Si (some tabulated values extrapolated from lower temperatures, for Al, 1473 K) by measurement -> solid solubility 2e+19 per cm³
Si (electrically active limit, from carrier concentration, for P, 1273 K) by measurement -> solid solubility 7e+20 per cm³
Si (extrinsic p-type, doped 8e19 cm-3 B, for Fe, 973 K) by measurement -> solid solubility 3e+13 per cm³
Si (maximum, approximate, for As) by measurement -> solid solubility 2e+21 per cm³
Si (electrically active Ti, for Ti, 1373 K) by measurement -> solid solubility 6e+13 per cm³
Si (maximum, equilibrium solubility limit, for In) by measurement -> solid solubility 8e+17 per cm³
InAs (codoped, Zn/S = 1:1, total Zn + S, for Zn + S, 1173 K) by measurement -> solid solubility 2.2e+21 per cm³
Si (for Al, 1373 K) by measurement -> solid solubility 1.8e+19 per cm³
SiC (P63mc, 6H, at above 2500 C, for Li) by measurement -> solid solubility 1.2e+18 per cm³
Ge (thermal equilibrium, approximate value, for As, 1053 K) by measurement -> solid solubility 2e+20 per cm³
Si (for Sb, 1473 K) by measurement -> solid solubility 5.8e+19 per cm³
SiC (P63mc, 6H, maximum, above 2500 C, for As) by measurement -> solid solubility 5e+16 per cm³
Ge (maximum, for Sb, 1073 K) by measurement -> solid solubility 1.2e+19 per cm³
Si (intrinsic at diffusion temperature, for Fe, 1373 K) by measurement -> solid solubility 3.1e+15 per cm³
Si (maximum, for Ag) by measurement -> solid solubility 5e+17 per cm³
Si (for Cu, 1273 K) by measurement -> solid solubility 5e+17 per cm³